Values from experiment

compound, source, static permittivity
"MgTi2O5 (ceramic, brookite type, at 1 MHz, 293 K)", experimental, 16
"BeO (ceramic, 99.5% beryllia, at 10 GHz)", experimental, 6.6
"MgAl2O4 (ceramic, spinel, microwave radome material)", experimental, 8.26
"Pb0.45Ca0.55Fe0.405Nb0.405Sn0.09Ti0.1O3 (ceramic, at microwave frequencies)", experimental, 92
"ZnO (hexagonal, 6mm)", experimental, 8.15
"Ge (p-type, 20 ohm cm, at 61 GHz, 300 K)", experimental, 16.3
"ZnO (P63mc, wurtzite, in the basal plane)", experimental, 7.77
"TiO2 (P42/mnm, rutile, substrate, typical value)", experimental, 100